Energy gap
- KTa0.5Nb0.5O3: 3.6 eV
- NbSiAs: 0 eV